Laboratory data

Q: What diffusion coefficient has been measured for SiO2 (amorphous, literature values vary by orders of magnitude with concentration and ambient, for Ga, 1473 K)?
A: 5.8e-10 cm²/s.

Task: give the experimental result for GaAs (effective value at surface Zn concentration about 1e20 cm-3, 10 s rapid thermal pulse, from junction depth, for Zn, 1098 K).
Answer: diffusion coefficient 2e-10 cm²/s

Q: What diffusion coefficient has been measured for Pb (starting concentration 1 at% In, for In, 558 K)?
A: 2.3e-10 cm²/s.

Q: What diffusion coefficient has been measured for Fe (Fm-3m, gamma, chemical diffusion, 0-2 at% Si, for Si, 1479 K)?
A: 4e-10 cm²/s.

Task: give the experimental result for Si (for Al, 1653 K).
Answer: diffusion coefficient 3.11e-10 cm²/s

Q: What diffusion coefficient has been measured for TaC (for C, 2873 K)?
A: 4.75e-08 cm²/s.

Q: What diffusion coefficient has been measured for Zr(NaPO4)2(H2O)3 (self-diffusion in ion exchanger, for Na, 298 K)?
A: 6.7e-15 cm²/s.

Task: give the experimental result for Ag (for O, 1073 K).
Answer: diffusion coefficient 1.9e-05 cm²/s

Q: What diffusion coefficient has been measured for SiC (effective, fast branch, for B, 2573 K)?
A: 4e-10 cm²/s.

Q: What diffusion coefficient has been measured for Ag0.9792Zn0.0208 (for Ag, 1153 K)?
A: 2.18e-09 cm²/s.

Q: What diffusion coefficient has been measured for Si (typical rounded value, for B, 1373 K)?
A: 1e-13 cm²/s.

Q: What diffusion coefficient has been measured for Al (for Cu, 698 K)?
A: 4.3e-11 cm²/s.